For PuRh3, the forbidden gap is zero.

RhTa has no forbidden gap: it is a metal.